formula, source, melting point [°C]
SbIS, lab-measured, 400
SbCl5, lab-measured, 3.5
PbBi8Se13 (incongruent), lab-measured, 689
"Cu2CdSnS4 (tetragonal, incongruent (peritectic))", lab-measured, 920
CrB2, lab-measured, 2100
CeGa2 (congruent), lab-measured, 1460
Cu (high purity), lab-measured, 1080
ZnCu0.39 (incongruent), lab-measured, 700
Na2K (incongruent), lab-measured, 6.9
AuSn (congruent), lab-measured, 425
AgNO3, lab-measured, 206
Hg (rhombohedral), lab-measured, -39
FeSi2 (α), lab-measured, 1220
K3ErCl6, lab-measured, 780
PbI2 (hexagonal layered), lab-measured, 405
InP (under 27.5 atm vapour pressure), lab-measured, 1060
HN3 (solid), lab-measured, -80
KSb (congruent), lab-measured, 605
"TmBr3 (R-3, FeCl3 type)", lab-measured, 954
Cs (bcc), lab-measured, 29
"Ar (solid, freezing point)", lab-measured, -189
PuSi, lab-measured, 1550
N2H5Br (solid), lab-measured, 84
P2O3F4, lab-measured, -0.1